## Ba2NaNb5O15 (at 633 nm, orthorhombic, r51, at 100 MHz)
Measured results
Pockels coefficient: 95 pm/V

## CdTe (at 1000 nm, r41, 298 K)
Measured results
Pockels coefficient: 4.5 pm/V